Measured properties

Task: give the experimental result for HgSe.
Answer: elastic constant C44 23.3 GPa

Task: give the experimental result for PbS (Fm-3m, rock salt, 300 K).
Answer: elastic constant C44 17.09 GPa

Q: What elastic constant C44 has been measured for GaAs (298 K)?
A: 59.44 GPa.

Task: give the experimental result for H2O (ice, 150 K).
Answer: elastic constant C44 3.25 GPa

Q: What elastic constant C44 has been measured for Al2O3 (R-3c, sapphire (corundum), 298 K)?
A: 146 GPa.

Q: What elastic constant C44 has been measured for Ag?
A: 43.7 GPa.

Q: What elastic constant C44 has been measured for NiTi (Pm-3m, B2)?
A: 40 GPa.

Q: What elastic constant C44 has been measured for NaClO3 (cubic)?
A: 11.8 GPa.

Q: What elastic constant C44 has been measured for MgO (cubic)?
A: 157.1 GPa.

Q: What elastic constant C44 has been measured for Ni (magnetically saturated)?
A: 118.5 GPa.

Q: What elastic constant C44 has been measured for CsC8 (stage-1 graphite intercalation compound, 295 K)?
A: 3.07 GPa.

Task: give the experimental result for LiCl (Fm-3m, NaCl type, 299 K).
Answer: elastic constant C44 24.89 GPa

Q: What elastic constant C44 has been measured for MgO (293 K)?
A: 148 GPa.

Q: What elastic constant C44 has been measured for CaMoO4 (tetragonal 4/m)?
A: 36.9 GPa.

Q: What elastic constant C44 has been measured for Nb (Im-3m, bcc, adiabatic)?
A: 28.7 GPa.

Q: What elastic constant C44 has been measured for Nd (P63/mmc, α, double close-packed hexagonal, 300 K)?
A: 15.01 GPa.

Q: What elastic constant C44 has been measured for AgI (P63mc, wurtzite, 298 K)?
A: 3.7 GPa.

Q: What elastic constant C44 has been measured for MgCd3 (P63/mmc)?
A: 10.2 GPa.

Task: give the experimental result for KCN (Fm-3m, NaCl structure).
Answer: elastic constant C44 1.545 GPa

Q: What elastic constant C44 has been measured for H2O (ice I, hexagonal, adiabatic)?
A: 3.09 GPa.

Q: What elastic constant C44 has been measured for RbI?
A: 2.92 GPa.

Task: give the experimental result for PbF2 (cubic).
Answer: elastic constant C44 23 GPa

Q: What elastic constant C44 has been measured for InP (zincblende, 300 K)?
A: 45.6 GPa.

Q: What elastic constant C44 has been measured for Cu0.72Zn0.28 (28% Zn)?
A: 72 GPa.

Task: give the experimental result for Al72Pd19.5Mn8.5 (icosahedral quasicrystal).
Answer: elastic constant C44 72.5 GPa

Q: What elastic constant C44 has been measured for CaO (Fm-3m, NaCl type, 298 K)?
A: 81 GPa.

Q: What elastic constant C44 has been measured for SbSI (paraelectric (phase I), constant electric displacement, 295 K)?
A: 22.1 GPa.

Task: give the experimental result for NaBrO3.
Answer: elastic constant C44 15.2 GPa

Q: What elastic constant C44 has been measured for Sr8Ga16Ge30 (298 K)?
A: 36.1 GPa.

Q: What elastic constant C44 has been measured for ZnO (zincite, 298 K)?
A: 44.1 GPa.

Q: What elastic constant C44 has been measured for Ti0.728Nb0.233Zr0.019Ta0.007O0.013 (Im-3m, β (bcc))?
A: 34.1 GPa.

Task: give the experimental result for CaF2 (cubic, 298 K).
Answer: elastic constant C44 34.7 GPa